Experiments find that NbBe12 (I4/mmm, D2b, highly anisotropic compound) has a Poisson's ratio of 0.291.

Experiments find that Mo (Im-3m, bcc, approximate) has a Poisson's ratio of 0.33.

Experiment gives Mo (polycrystal, commercial purity, 298 K) a Poisson's ratio of 0.32.

Experiments find that BeO (ceramic, typical, 99% BeO ceramic) has a Poisson's ratio of 0.23.

Experiments find that Si3N4 (α) has a Poisson's ratio of 0.257.

Experiment gives Pu (α-Pu) a Poisson's ratio of 0.18.

Experiments find that Sn (body-centred tetragonal) has a Poisson's ratio of 0.33.

Experiments find that CaMg(CO3)2 (R-3, dolomite) has a Poisson's ratio of 0.295.

Experiments find that Si3N4 (ceramic, HIPed, with Mg, Fe, Al, W additives or impurities) has a Poisson's ratio of 0.28.

Experiments find that Be (polycrystal, up to 1.5 wt% BeO impurity) has a Poisson's ratio of 0.051.

Experiment gives Al2O3 (R-3c, sapphire, 300 K) a Poisson's ratio of 0.234.

Experiments find that Al (fcc, load along [110], transverse strain along [1-10]; from measured elastic constants, along [110], 300 K) has a Poisson's ratio of 0.272.